[measured] Ho (polycrystal, as cast, 298 K): Vickers hardness = 49 kgf/mm²